Laboratory data

Measurements on Al2SiO4F2 (topaz, blue natural gem) yield a density of 3.56 g/cm³. Measurements on Po (298 K) yield a density of 9.31 g/cm³. Measurements on Mn2FeSbO6 (R-3, ilmenite type) yield a density of 5.63 g/cm³. By experiment, one obtains for KCl (623 K) a density of 1.9081 g/cm³. By experiment, one obtains for HBO2 (monoclinic) a density of 2.045 g/cm³. Measurements on Ba(SCN)2(H2O)2 (291 K) yield a density of 2.28 g/cm³. Measurements on Ca2In(PO4)(HPO4)2(H2O) (calculated from X-ray cell) yield a density of 3.243 g/cm³. By experiment, one obtains for Ti4AlN3 (413 MAX phase) a density of 4.7 g/cm³. Measurements on Mn2Sb (tetragonal, 298 K) yield a density of 7 g/cm³. By experiment, one obtains for CsLa(SO4)2 (P21/c, monoclinic, calculated from X-ray cell) a density of 4.13 g/cm³. Measurements on CsF (Fm-3m, B1) yield a density of 4.5 g/cm³. By experiment, one obtains for NaSbO3 (powder, commercial grade, about 95% pure) a density of 4.8 g/cm³.